By experiment, one obtains for LiTaO3 (constant electric field, 298 K) an elastic constant C44 of 96 GPa.

By experiment, one obtains for Nb (cubic, 298 K) an elastic constant C44 of 28.7 GPa.

By experiment, one obtains for C (graphite) an elastic constant C44 of 3.84 GPa.

By experiment, one obtains for LiF (100 K) an elastic constant C44 of 63.75 GPa.

By experiment, one obtains for Zn (hexagonal, 77 K) an elastic constant C44 of 44.79 GPa.

By experiment, one obtains for Pb (Fm-3m, fcc, adiabatic, 296 K) an elastic constant C44 of 14.98 GPa.

Measurements on AgMg (beta', 500 K) yield an elastic constant C44 of 43.8 GPa.

Measurements on N2 (α, 15 K) yield an elastic constant C44 of 1.35 GPa.

By experiment, one obtains for Ti0.596Nb0.404 (β (bcc), annealed 65 h at 1700 C) an elastic constant C44 of 39.63 GPa.

Measurements on Cd0.52Zn0.48Te (F-43m, zincblende) yield an elastic constant C44 of 25.3 GPa.

By experiment, one obtains for RbI (Fm-3m, NaCl type, 298 K) an elastic constant C44 of 2.79 GPa.

Measurements on Cu0.518Zn0.482 (298 K) yield an elastic constant C44 of 82.45 GPa.